Measured properties

Pb(In0.12Mg0.14Nb0.4Ti0.34)O3 (free (constant stress), eps33, after poling, 298 K) by measurement -> static permittivity 4900
Si3N4 (300 K) by measurement -> static permittivity 7.5
SiO2 (amorphous, fused silica, at 1 MHz, 673 K) by measurement -> static permittivity 3.9
Al2O3 (ceramic, 99.5% purity alumina) by measurement -> static permittivity 10.1
Ba0.7Sr0.3TiO3 (film, 300 nm thick film, Au and Pt electrodes) by measurement -> static permittivity 563
Ba0.45Sr0.55ZrO3 (ceramic, at 5 GHz, 293 K) by measurement -> static permittivity 34.8
Ca10(PO4)6(OH)2 (ceramic, at 10 kHz, 298 K) by measurement -> static permittivity 12
C (Fd-3m, diamond, 293 K) by measurement -> static permittivity 5.6
ZrO2 (film, mixed orthorhombic and monoclinic, as-deposited film on Si, at 1 MHz) by measurement -> static permittivity 11.6
SiO2 (film, RF sputtered film) by measurement -> static permittivity 4
RbBr (Fm-3m, NaCl type) by measurement -> static permittivity 4.7
LiTaO3 (constant stress (free), along a) by measurement -> static permittivity 53
Al6Si2O13 (ceramic, mullite, at 1 MHz, substrate ceramic) by measurement -> static permittivity 6.5
Gd2(MoO4)3 (approximate value) by measurement -> static permittivity 10
LiGaO2 (orthorhombic, unclamped, along c) by measurement -> static permittivity 8.8
AgCN (long-wave electrical value) by measurement -> static permittivity 5.57
Na2CO3(H2O)10 (at 60 MHz, 298 K) by measurement -> static permittivity 5.3
C (Fd-3m, polycrystal, diamond, CVD diamond, microwave frequency, 300 K) by measurement -> static permittivity 5.7
LiBr (300 K) by measurement -> static permittivity 13.295
Ca4.36Zn0.64Nb2TiO12 (ceramic, at microwave frequency (about 4 GHz)) by measurement -> static permittivity 43
C60 (solid C60 (fullerite)) by measurement -> static permittivity 4.4
CuSO4(H2O) (at 1.6 MHz) by measurement -> static permittivity 7
MnWO4 (component eps33, 5-500 kHz, 298 K) by measurement -> static permittivity 16.5
Pb0.5Ca0.5Zr0.95Ti0.05O3 (ceramic, at microwave frequency) by measurement -> static permittivity 72
CaCO3 (tensor component 33, at 94 GHz, along c, 298 K) by measurement -> static permittivity 8.31
Bi0.49Nd0.01Na0.5TiO3 (ceramic, rhombohedral, at 100 kHz, 298 K) by measurement -> static permittivity 765
BaTiO3 (unclamped, at 100 kHz, in the basal plane, 298 K) by measurement -> static permittivity 3600
FeCr2O4 (chromite) by measurement -> static permittivity 11
SrAl0.5Nb0.5O3 (ceramic, microwave frequency, sintered at 1600 C for 24 h) by measurement -> static permittivity 31
Si (approximate, about 1 kHz to 1 MHz, 298 K) by measurement -> static permittivity 11
AlN (ceramic, at 1 MHz) by measurement -> static permittivity 8.7
LiH3(SeO3)2 (tensor component eps22, along b, 298 K) by measurement -> static permittivity 12.9